Reported measurements

MgSiO3 (perovskite, 298 to 381 K) was studied experimentally, and its volume thermal expansion coefficient equals 22 10⁻⁶/K.
As measured, PtTe2 (P-3m1, powder, Cd(OH)2 type, 293 to 864 K) is found to have a volume thermal expansion coefficient of 39 10⁻⁶/K.
As measured, CsI (193 to 293 K) is found to have a volume thermal expansion coefficient of 146 10⁻⁶/K.
RbCl (194 to 273 K) was studied experimentally, and its volume thermal expansion coefficient equals 99 10⁻⁶/K.
Cs (bcc) was studied experimentally, and its volume thermal expansion coefficient equals 290 10⁻⁶/K.
As measured, SO3 (83 to 195 K) is found to have a volume thermal expansion coefficient of 280 10⁻⁶/K.
As measured, Mg3Al2(SiO4)3 (garnet (pyrope), 673 K) is found to have a volume thermal expansion coefficient of 26 10⁻⁶/K.
Al6Si2O13 (mullite, 673 K) was studied experimentally, and its volume thermal expansion coefficient equals 15 10⁻⁶/K.